## NpNi2Ge2 (I4/mmm, ThCr2Si2 type, for Np)
Measured results
ordered moment: 1.3 μB

## Mn3Ge (D0_22, composition Mn3.4Ge, site I, alternative solution, for Mn, 298 K)
Measured results
ordered moment: 3.3 μB

## Pr2CuO4 (for Cu)
Measured results
ordered moment: 0.4 μB

## CrSb (P63/mmc, NiAs type, for Cr, 298 K)
Measured results
ordered moment: 2.7 μB

## URu2Si2 (for U)
Measured results
ordered moment: 0.03 μB

## GeV4S8 (for V)
Measured results
ordered moment: 0.5 μB

## Co2MnGe (spin moment, for Mn)
Measured results
ordered moment: 3.61 μB

## Er2Fe14BH2.58 (P42/mnm, 4e site, for Fe, 25 K)
Measured results
ordered moment: 2 μB

## Mn11Si19 (tetragonal, for Mn, 4.2 K)
Measured results
ordered moment: 0.056 μB

## Ba5Co5ClO13 (10H, outer octahedral Co3+ site, for Co)
Measured results
ordered moment: 0.61 μB

## Y2Fe12.13Si1.87B (P42/mnm, 8j2 site, for Fe, 8 K)
Measured results
ordered moment: 2.6 μB

## Fe3Al (Fe II site, average, for Fe)
Measured results
ordered moment: 1.46 μB